Experiments find that Ni (catalyst, initial differential heat, for CO2, 273 to 293 K) has a heat of adsorption of 9 kcal/mol.
Experiments find that Ni ((100) face, for H2, 298 K) has a heat of adsorption of 23.1 kcal/mol.
Experiments find that CoCl2 (zero surface coverage, for n-pentane, 323 to 353 K) has a heat of adsorption of 8.29 kcal/mol.
Experiments find that C (powder, graphite, graphitized carbon black (Sterling MT), for n-C7H16) has a heat of adsorption of 12.5 kcal/mol.
Experiment gives C (graphite, differential heat for first molecules, at active spots, for N2) a heat of adsorption of 4.4 kcal/mol.
Experiments find that Pd ((111) face, given as desorption energy, for H2) has a heat of adsorption of 20.8 kcal/mol.
Experiments find that Pt (for Ar) has a heat of adsorption of 3.3 kcal/mol.
Experiment gives W (for CO) a heat of adsorption of 82 kcal/mol.
Experiment gives W (film, constant with coverage, immobile layer, for H2, 90 K) a heat of adsorption of 35 kcal/mol.
Experiments find that Ni ((111) face, fcc, for O) has a heat of adsorption of 115 kcal/mol.
Experiments find that Pd (gas phase, for H2) has a heat of adsorption of 26 kcal/mol.
Experiments find that Rh ((100) face, fcc, initial heat, low coverage, for CO) has a heat of adsorption of 29 kcal/mol.
Experiment gives Cr2O3 (initial heat, low coverage, for D2, 90 K) a heat of adsorption of 5.4 kcal/mol.
Experiment gives Au ((111) face, molecular chemisorption, from desorption activation energy, for NO2) a heat of adsorption of 14 kcal/mol.
Experiments find that C (powder, uncoated graphitized carbon, low coverage, for n-heptane, 373 to 423 K) has a heat of adsorption of 12.5 kcal/mol.
Experiments find that C (powder, graphite, graphitized thermal carbon black, for carbon tetrachloride, 373 K) has a heat of adsorption of 9.6 kcal/mol.
Experiment gives Ir (Fm-3m, (111) face, fcc, for NO) a heat of adsorption of 20 kcal/mol.
Experiment gives W (initial heat, per mole of gas molecules, for H2) a heat of adsorption of 45 kcal/mol.
Experiment gives Fe ((100) face, for CO) a heat of adsorption of 25 kcal/mol.
Experiments find that Ir ((111) face, bond energy relative to gaseous O atom, for O) has a heat of adsorption of 92 kcal/mol.
Experiment gives Cr2O3 (initial heat, reduced surface, for H2, 298 K) a heat of adsorption of 36 kcal/mol.
Experiment gives Pd ((111) face, for CH4) a heat of adsorption of 3.9 kcal/mol.
Experiments find that Fe (metal-atom bond strength, relative to free gas atom, for N) has a heat of adsorption of 140 kcal/mol.
Experiments find that W (first stage, rapid chemisorption, per mole O2, for O2) has a heat of adsorption of 205 kcal/mol.